{"formula": "DyBa2Cu3O7 (orthorhombic 1-2-3, rare-earth sublattice ordering)", "source": "experimental", "Néel temperature [K]": 0.9}
{"formula": "FeCl2(H2O)4", "source": "experimental", "Néel temperature [K]": 1.097}
{"formula": "CuO", "source": "experimental", "Néel temperature [K]": 220}
{"formula": "TbMnO3", "source": "experimental", "Néel temperature [K]": 41}
{"formula": "Mg0.2Co0.2Ni0.2Cu0.2Zn0.2O (Fm-3m, rock-salt)", "source": "experimental", "Néel temperature [K]": 113}
{"formula": "TbRhO3 (Pnma, GdFeO3-type orthorhombic perovskite)", "source": "experimental", "Néel temperature [K]": 1.9}
{"formula": "BiCoO3 (P4mm, powder, tetragonal perovskite)", "source": "experimental", "Néel temperature [K]": 470}
{"formula": "Y2Ru2O7 (Fd-3m, pyrochlore, Ru sublattice ordering)", "source": "experimental", "Néel temperature [K]": 75}
{"formula": "CePtGa (Pnma, TiNiSi type)", "source": "experimental", "Néel temperature [K]": 3.2}
{"formula": "CeSb0.51Te0.47 (Fm-3m, rocksalt)", "source": "experimental", "Néel temperature [K]": 1.5}
{"formula": "Ni(NO3)2(H2O)2", "source": "experimental", "Néel temperature [K]": 4.2}
{"formula": "TmNi2B2C (incommensurate spin-density wave)", "source": "experimental", "Néel temperature [K]": 1.5}
{"formula": "MnSO4(H2O)", "source": "experimental", "Néel temperature [K]": 16}
{"formula": "Mn3GaN (Pm-3m, antiperovskite, cubic, first-order transition)", "source": "experimental", "Néel temperature [K]": 290}
{"formula": "YMn2Si2", "source": "experimental", "Néel temperature [K]": 460}
{"formula": "YBa1.5K0.5(Cu0.99Fe0.01)3O6.5 (magnetic Cu(2) sublattice in superconducting sample, Fe-57 probe)", "source": "experimental", "Néel temperature [K]": 15}
{"formula": "GdCuGe (P6/mmm, AlB2 type)", "source": "experimental", "Néel temperature [K]": 16}
{"formula": "SmTi2Al20 (Fd-3m, CeCr2Al20 type)", "source": "experimental", "Néel temperature [K]": 6.5}
{"formula": "KCr3(SO4)2(OH)6 (jarosite)", "source": "experimental", "Néel temperature [K]": 1.8}
{"formula": "Tb0.5Y0.5", "source": "experimental", "Néel temperature [K]": 149}
{"formula": "MnCl2", "source": "experimental", "Néel temperature [K]": 1.9}
{"formula": "DyFeO3 (orthorhombic distorted perovskite, canted antiferromagnet, printed as Curie temperature)", "source": "experimental", "Néel temperature [K]": 645}
{"formula": "ErBa2Cu3O7 (rare-earth sublattice ordering, independent of oxygen content)", "source": "experimental", "Néel temperature [K]": 0.5}
{"formula": "BaFe2As2 (simultaneous with structural transition)", "source": "experimental", "Néel temperature [K]": 136}